## CaSiO3 (wollastonite, natural, near-ideal composition)
Lab-measured results
density: 2.871 g/cm³

## Rb2Mn(SeO4)2(H2O)6
Lab-measured results
density: 2.748 g/cm³

## Ca3Al2(SiO4)3 (Ia-3d, grossular garnet, natural mineral)
Lab-measured results
density: 3.65 g/cm³

## Ca3Al2O6(H2O)6 (printed as relative density)
Lab-measured results
density: 2.52 g/cm³

## Mg5Si2O10H2 (P21/c, chondrodite)
Lab-measured results
density: 3.06 g/cm³

## Sm (α (rhombohedral), 298 K)
Lab-measured results
density: 7.536 g/cm³

## MgSiO3 (Pbca, enstatite (orthorhombic pyroxene), 298 K)
Lab-measured results
density: 3.198 g/cm³

## K3Mn2Cl7 (I4/mmm, K3Mn2Cl7 type, tetragonal)
Lab-measured results
density: 2.47 g/cm³

## P (yellow (white) phosphorus, 293 K)
Lab-measured results
density: 1.82 g/cm³

## Na (298 K)
Lab-measured results
density: 0.9712 g/cm³

## Fe3O4 (Fd-3m, magnetite, mineral specific gravity)
Lab-measured results
density: 5.2 g/cm³

## La0.95Dy0.05Mn0.9Zn0.1O3 (Pnma, polycrystal, orthorhombic Pbnm)
Lab-measured results
density: 6.828 g/cm³